Experimental results

- Ni (99% purity, 200 K): thermal conductivity (experimental) 80 W/(m K)
- UO2 (ceramic, 973 K): thermal conductivity (experimental) 3.3 W/(m K)
- Fe (Im-3m, α, 298 K): thermal conductivity (experimental) 72 W/(m K)
- Tl4SnTe3 (polycrystal, lattice part, hot-pressed): thermal conductivity (experimental) 0.29 W/(m K)
- Bi2Se3 (in the basal plane, 300 K): thermal conductivity (experimental) 2.5 W/(m K)
- Al2O3 (ceramic, 99.5% alumina, sintered, not fully dense, 673 K): thermal conductivity (experimental) 11.7 W/(m K)
- Al2SiO5 (kyanite, along b, 366 K): thermal conductivity (experimental) 14.4 W/(m K)
- C (graphite, pyrolytic, along c, 600 K): thermal conductivity (experimental) 2.7 W/(m K)